Experiment gives Na3K6Sb(AlSb3) (hexagonal) a unit cell of a = 10.17 Å, c = 10.53 Å.

Experiment gives ScFeGe (ZrNiAl type) a unit cell of a = 6.55 Å.

Experiment gives Co3S4 (Fd-3m, linnaeite) a unit cell of a = 9.43 Å.

Experiments find that Ti3AlC2 (P63/mmc, polycrystal, 312 MAX phase) has a unit cell of a = 3.08 Å, c = 18.58 Å.